Measured properties

formula & method & nanoindentation hardness [GPa] \\
\hline
Bi2Se3 (film, thin film on sapphire, approximate value) & experiment & 2.1 \\
Cr0.49Mo0.51N (film, magnetron sputtered, before sulfurizing, 298 K) & experiment & 27.93 \\
SiO2 (amorphous, fused silica, corrected for elastic deformation of diamond indenter) & experiment & 8.56 \\
Si (float-zone, doped with 2e15 cm-3 nitrogen, 298 K) & experiment & 8.2 \\